Measured properties

## Pb3ZnNb2O9 (at 632.8 nm, perovskite, in the basal plane, 293 K)
Measured results
refractive index: 2.5

## Ca2CrO4(IO3)2 (at 589 nm, dietzeite, middle principal value)
Measured results
refractive index: 1.842

## CaMnMg2Fe2(PO4)4(OH)2(H2O)8 (at 589 nm, jahnsite, least principal value)
Measured results
refractive index: 1.64

## SiO2 (quartz, visible, in the basal plane)
Measured results
refractive index: 1.544

## K2Pb2Si2O7 (at 589 nm, along c)
Measured results
refractive index: 1.72

## PbSbO2Cl (Cmcm, at 671 nm, nadorite, least principal value)
Measured results
refractive index: 2.3

## Al2O3 (R-3c, at 694.3 nm, corundum, ruby, 0.05 wt% Cr2O3, along c, 298 K)
Measured results
refractive index: 1.755

## As2S3 (amorphous, at 589 nm, glass)
Measured results
refractive index: 2.648

## FeO(OH) (at 671 nm, goethite, lithium line, middle principal value)
Measured results
refractive index: 2.35

## Mn3Al2(SiO4)3 (Ia-3d, at 589 nm, garnet, synthetic, anhydrous)
Measured results
refractive index: 1.8

## Cs2SO4 (at 589 nm, orthorhombic, least principal value, 298 K)
Measured results
refractive index: 1.5598

## BaSO4 (at 589 nm, orthorhombic, least principal value, 298 K)
Measured results
refractive index: 1.637

## BaHPO4 (Pccn, at 589 nm, greatest principal value)
Measured results
refractive index: 1.635

## Cs2S2O6 (P321, at 589 nm, trigonal, greatest principal value)
Measured results
refractive index: 1.5438

## Ca2SiO3(OH)2 (at 589 nm, hillebrandite, least principal value)
Measured results
refractive index: 1.605

## Ca(UO2)4(PO4)2(OH)4(H2O)6 (at 589 nm, least principal value)
Measured results
refractive index: 1.658